Laboratory data

Hg0.9Cd0.1Te (8.5e+17 carriers per cm³, at Fermi level, degenerate n-type, 300 K) was studied experimentally, and its electron mass equals 0.033 m_e.
Si (longitudinal, 300 K) was studied experimentally, and its electron mass equals 0.9163 m_e.
As measured, SiC (4H, density-of-states, all 3 valleys) is found to have an electron mass of 0.77 m_e.
PbS (n-type, 1-17e17 cm-3, apparent Faraday mass assuming spherical energy surfaces, 300 K) was studied experimentally, and its electron mass equals 0.16 m_e.
GaAs (Γ valley) was studied experimentally, and its electron mass equals 0.068 m_e.
As measured, GaN (P63mc, wurtzite, bare mass, corrected for polaron effect, recommended from several experiments) is found to have an electron mass of 0.2 m_e.
As measured, GaN (P63mc, wurtzite) is found to have an electron mass of 0.23 m_e.
CdS (P63mc, wurtzite) was studied experimentally, and its electron mass equals 0.14 m_e.
InSb (density-of-states, approximate) was studied experimentally, and its electron mass equals 0.013 m_e.
Si (Fd-3m, diamond, transverse, 4 K) was studied experimentally, and its electron mass equals 0.1905 m_e.
As measured, GaAs (from low-temperature measurements) is found to have an electron mass of 0.067 m_e.
As measured, InSb (F-43m, zincblende, lowest conduction band states) is found to have an electron mass of 0.013 m_e.
As measured, InSb (density-of-states) is found to have an electron mass of 0.014 m_e.
ZnTe (F-43m, sphalerite) was studied experimentally, and its electron mass equals 0.12 m_e.
GaN was studied experimentally, and its electron mass equals 0.17 m_e.
ZnSe (polaron mass) was studied experimentally, and its electron mass equals 0.1451 m_e.